Measured properties

La0.57Pr0.13Ca0.3MnO3 by measurement -> Curie temperature 225 K
LaFe11.05Co0.94Si1.01 (peak of adiabatic temperature change, 0-1 T) by measurement -> Curie temperature 287.1 K
U3Bi4 (I-43d, Th3P4 type) by measurement -> Curie temperature 108 K
GdAl2 (Laves phase) by measurement -> Curie temperature 165 K
Pr0.1Y0.9Al2 by measurement -> Curie temperature 13 K
Y3Co2.2Fe0.6Ge2.2O12 by measurement -> Curie temperature 60 K
Ni41Co9Mn32Ga18 (martensite) by measurement -> Curie temperature 257 K
La0.67Ba0.33Mn0.95Ti0.05O3 (film, tetragonal perovskite, 97 nm epitaxial film strained on SrTiO3(001), tangent method at 0.01 T) by measurement -> Curie temperature 234 K